Values from experiment

GaN (P63mc, wurtzite, high frequency) | experimental | electronic permittivity 5.35
InSb (optical dielectric constant) | experimental | electronic permittivity 15.7
Gd2O3 | experimental | electronic permittivity 4.8
SiO2 (quartz, extrapolated from visible refractive index, in the basal plane) | experimental | electronic permittivity 2.35
InN (P63mc, film, 7.5e+18 carriers per cm³, wurtzite, n-type, N-face, extrapolated to zero photon energy, in the basal plane) | experimental | electronic permittivity 7.61
GaP | experimental | electronic permittivity 9.2
InP (F-43m, zincblende, 298 K) | experimental | electronic permittivity 9.5
InAs (F-43m, zinc blende, 300 K) | experimental | electronic permittivity 11.8
Na0.43Ca0.57Al1.57Si2.43O8 (plagioclase (labradorite), at optical frequencies) | experimental | electronic permittivity 2.45
CuAl0.8Ga0.2Se2 (from reflectivity at 3000-4000 cm-1, in the basal plane) | experimental | electronic permittivity 6.12
ZnSe (F-43m, zincblende) | experimental | electronic permittivity 6.1
CsF (low temperature) | experimental | electronic permittivity 2.17
RbBr (Fm-3m, rocksalt, long-wavelength electronic) | experimental | electronic permittivity 2.34
InSb (cubic) | experimental | electronic permittivity 15.68
GaP0.417As0.583 (87 K) | experimental | electronic permittivity 9.8382
InN | experimental | electronic permittivity 8.4
GaSe (in the basal plane) | experimental | electronic permittivity 7.45
LiI (Fm-3m, rocksalt, long-wavelength electronic) | experimental | electronic permittivity 3.4
NaCl (table mostly at 300 K) | experimental | electronic permittivity 2.25
Si (optical dielectric constant) | experimental | electronic permittivity 12
HgSe | experimental | electronic permittivity 12
KBr (at 5 K or lower, 5 K) | experimental | electronic permittivity 2.39
ZnTe | experimental | electronic permittivity 6.7
Sb2S3 (along c, 90 K) | experimental | electronic permittivity 9.5
InP (table mostly at 300 K) | experimental | electronic permittivity 9.6
PbSe (298 K) | experimental | electronic permittivity 21
GaAs (zincblende) | experimental | electronic permittivity 10.9
Si3N4 (amorphous) | experimental | electronic permittivity 4.2
CdS (in the basal plane) | experimental | electronic permittivity 5.26
CaSO4 (polycrystal, anhydrite, optical frequencies) | experimental | electronic permittivity 2.5
AlAs (printed as refractive index squared) | experimental | electronic permittivity 8.16
BeO | experimental | electronic permittivity 3